Laboratory data

formula	melting point (experimental) [°C]
Na2S2O3(H2O)5	48.2
Au0.85Ni0.15	1010
ZnAs2 (monoclinic)	768
Hf	2233
BaH2 (dissociates above 675 C in inert atmosphere)	1200
CsZn2F5 (incongruent)	618
Pt	1756
PoBr2	275
SrAl2O4	2020
GaAs	1250
TiSi2 (orthorhombic, approximate)	1540
Be3N2 (β, approximate; decomposes and vaporises above 1400 C)	2200
CdCl2	560
Li (gettered with yttrium)	180.49
SmF2	1417
W5Si3 (congruent)	2320